Values from experiment

## Se (polycrystal, hexagonal, indirect, from fit to absorption edge, photovoltaic absorption edge, 298 K)
Experimental results
band gap: 1.8 eV

## CoSbS (Pbca, pararammelsbergite type, thermal gap, from data above 600 K, resistivity vs temperature)
Experimental results
band gap: 0.5 eV